In the laboratory, MnSO4(H2O) (C2/c, monoclinic, kieserite type, Mn-O(2), sulfate oxygen, for Mn-O) shows a bond length of 2.15 Å.
According to lab measurements, As2S5 (amorphous, terminal S, one per As, for As-S) has a bond length of 2.12 Å.
According to lab measurements, LaMgAl11O19 (P63/mmc, magnetoplumbite, mean, tetrahedral 4f site, for Al-O) has a bond length of 1.85 Å.
According to lab measurements, Gd6Cu8Ge8 (Immm, Gd6Cu8Ge8 type, for Cu-Ge) has a bond length of 2.508 Å.
According to lab measurements, Sc (P63/mmc, β, hcp, for Sc-Sc, 298 K) has a bond length of 3.24 Å.
According to lab measurements, Co9S8 (Fm-3m, actual composition Co8.85S8, for Co-Co) has a bond length of 2.505 Å.
In the laboratory, Pr2Si2O7 (P21/c, G-type, mean of eight, Pr(2) site, for Pr-O) shows a bond length of 2.51 Å.
In the laboratory, CaCl2 (6-coordinated, for Ca-Cl) shows a bond length of 2.74 Å.
According to lab measurements, GeO2 (P42/mnm, rutile, average octahedral distance, for Ge-O) has a bond length of 1.9 Å.
According to lab measurements, YBa2Cu3O7 (Ba-O(4), for Ba-O) has a bond length of 2.94 Å.
In the laboratory, C (Fd-3m, diamond structure, normal conditions, from measured lattice constant, for C-C) shows a bond length of 1.545 Å.
According to lab measurements, NbSe3 (P21/m, NbSe3 type, monoclinic, Nb III-Se(7), prism base, for Nb-Se) has a bond length of 2.652 Å.
According to lab measurements, LiYb(WO4)2 (P2/c, shortest of six distances, for W-O) has a bond length of 1.78 Å.
In the laboratory, PbTe (Fm-3m, rock-salt, for Pb-Te) shows a bond length of 3.227 Å.
In the laboratory, KBr (for K-Br) shows a bond length of 3.28 Å.
In the laboratory, V2GeC (P63/mmc, H-phase, for V-C) shows a bond length of 2.03 Å.
In the laboratory, Mg(OH)2 (CdX2 type, for Mg-O) shows a bond length of 2.099 Å.
In the laboratory, CsBr (Pm-3m, CsCl structure, for Cs-Br) shows a bond length of 3.713 Å.
According to lab measurements, CdCO3 (R-3c, calcite type, for C-O) has a bond length of 1.29 Å.
In the laboratory, LaFeO3 (perovskite, Fe-O2, longer, for Fe-O) shows a bond length of 2.007 Å.
In the laboratory, V2O5 (Pmmn, orthorhombic, shortest V-O bond, for V-O, 298 K) shows a bond length of 1.585 Å.
According to lab measurements, Ba2FeMoO6 (I4/mmm, tetragonal double perovskite, equatorial O2, four bonds, for Fe-O, 290 K) has a bond length of 2.073 Å.
According to lab measurements, Na3H5(SeO4)4 (H(HSeO4)2 unit or H2SeO4, O coordinated by 2 metals only, for Se-O) has a bond length of 1.608 Å.
In the laboratory, SnMo5O8 (P21/c, shortest of several distances, for Sn-O) shows a bond length of 2.278 Å.